Reported measurements

By experiment, one obtains for Cu ((111) face, metal-H bond energy, per H atom relative to free atom, for H) a heat of adsorption of 2.4 eV.
By experiment, one obtains for NaCl ((100) face, single adatom, from nucleation-model analysis, for Pd) a heat of adsorption of 0.78 eV.
Measurements on Si ((111) face, desorption energy at low coverage, 7x7 surface, approximate, for Cs) yield a heat of adsorption of 2.15 eV.
Measurements on Re ((0001) face, approximate binding energy per S adatom, for S) yield a heat of adsorption of 4.5 eV.
Measurements on W ((110) face, single adatom binding energy, derived from desorption field relative to W adatom, for W) yield a heat of adsorption of 8.2 eV.
Measurements on MgO ((100) face, approximate, for NO) yield a heat of adsorption of 0.22 eV.
Measurements on W (binding energy of single adsorbed atoms, for Ba) yield a heat of adsorption of 3.8 eV.
Measurements on W ((110) face, assuming monolayer capacity N1 = 7.9e14, for Ar) yield a heat of adsorption of 0.09367 eV.
Measurements on W ((112) face, single adatom binding energy, derived from desorption field relative to W adatom, for Ta) yield a heat of adsorption of 7.1 eV.
Measurements on Ta (for C2H4) yield a heat of adsorption of 5.97 eV.
By experiment, one obtains for Ag (for Cd) a heat of adsorption of 1.6 eV.
By experiment, one obtains for Ni ((100) face, per H atom, atomic chemisorption energy, fourfold centre site, for H) a heat of adsorption of 2.7 eV.
Measurements on W (for Ba) yield a heat of adsorption of 3.8 eV.
By experiment, one obtains for Ni (desorption energy, sub-monolayer, for H2O) a heat of adsorption of 0.55 eV.
Measurements on W ((110) face, assuming monolayer capacity N1 = 2e14, for Ar) yield a heat of adsorption of 0.1409 eV.
By experiment, one obtains for W (adsorbed and desorbed as positive ion, for K+) a heat of adsorption of 2.55 eV.
By experiment, one obtains for Ni ((110) face, binding energy relative to free H atom, for H) a heat of adsorption of 2.7 eV.
By experiment, one obtains for W (binding energy of single adsorbed atoms, for Cs) a heat of adsorption of 2.8 eV.
By experiment, one obtains for Ni ((100) face, ground-state interaction energy, coverage to zero, for Xe) a heat of adsorption of 0.24 eV.
Measurements on C (graphite, differential heat extrapolated to zero coverage, graphitized carbon black, for CFCl3, 194.7 K) yield a heat of adsorption of 0.3261 eV.
Measurements on Cu (powder, reduced powder, approximate value, for H2) yield a heat of adsorption of 0.31 eV.
Measurements on W (low coverage, for Ba) yield a heat of adsorption of 3.77 eV.
Measurements on W (low coverage, for Ba) yield a heat of adsorption of 3.48 eV.
Measurements on Pd ((100) face, for CO) yield a heat of adsorption of 1.69 eV.
By experiment, one obtains for MgO ((100) face, low coverage, vacuum-cleaved, for NO) a heat of adsorption of 0.22 eV.
Measurements on Fe ((110) face, binding energy relative to free H atom, for H) yield a heat of adsorption of 2.8 eV.
By experiment, one obtains for W (for C2H4) a heat of adsorption of 4.37 eV.